Laboratory data

- Ca3SiO5 (at 589 nm, in the basal plane): refractive index (measured) 1.722
- KH2PO4 (at 1529.5 nm, along c, 297.85 K): refractive index (measured) 1.4551
- MgBO2(OH) (at 589 nm, szaibelyite, single value): refractive index (measured) 1.649
- Al2SiO5 (at 589 nm, andalusite, natural mineral): refractive index (measured) 1.64
- SrB8O11(OH)4 (P21, at 589 nm, strontioborite, least principal value): refractive index (measured) 1.47
- TeO2 (at 532.1 nm, paratellurite, along c, 298 K): refractive index (measured) 2.4602
- CaSi6Al2O16(H2O)5 (at 589 nm, heulandite, greatest principal value): refractive index (measured) 1.503
- KAlSi3O8 (P1, at 589 nm, microcline, least principal value): refractive index (measured) 1.5185
- Si (at 658 nm): refractive index (measured) 3.836
- KI (film, visible): refractive index (measured) 1.68
- Al2O3 (at 546.1 nm, sapphire, birefringent, 298 K): refractive index (measured) 1.77
- LiAlSi2O6 (at 589 nm, spodumene, least principal value): refractive index (measured) 1.66
- NaCl (average index): refractive index (measured) 1.54
- Na2CaMg5Si8O22F2 (at 589 nm, middle principal value): refractive index (measured) 1.614
- NaCaB5O6(OH)6(H2O)5 (at 589 nm, ulexite, single listed index): refractive index (measured) 1.504
- MgSO4(H2O)4 (at 589 nm, leonhardtite (starkeyite), middle principal value): refractive index (measured) 1.491
- NiSO4(H2O)7 (at 486 nm, orthorhombic, least principal value): refractive index (measured) 1.4729
- FeSO4(H2O)7 (at 589 nm, least principal value): refractive index (measured) 1.4713
- RbClO3 (R3m, at 589 nm, along c): refractive index (measured) 1.484
- CaF2 (Fm-3m, at 8840 nm, fluorite): refractive index (measured) 1.3308
- LiF (at 1000 nm): refractive index (measured) 1.4
- CaHAsO4 (at 589 nm, weilite): refractive index (measured) 1.688
- Al2Si2O5(OH)4 (at 589 nm, dickite, single listed value): refractive index (measured) 1.56
- ZnS (at 546 nm): refractive index (measured) 2.384
- Fe5(SO4)6(OH)2(H2O)20 (at 589 nm, copiapite, least principal value): refractive index (measured) 1.531
- MgO (at 435.8 nm): refractive index (measured) 1.755
- Mg2CO3(OH)2(H2O)3 (at 589 nm, artinite, greatest principal value): refractive index (measured) 1.557
- CaSO4 (at 589 nm, greatest principal value, 298 K): refractive index (measured) 1.613
- CaLa2(SiO4)2 (at 589 nm, least principal value): refractive index (measured) 1.874
- Li(N2H5)BeF4 (at 468 nm, along b, 298 K): refractive index (measured) 1.4114
- CaCO3 (at 589 nm, calcite, mean of highest and lowest indices): refractive index (measured) 1.57
- KAlSi3O8 (at 589 nm, microcline, triclinic, greatest principal value): refractive index (measured) 1.527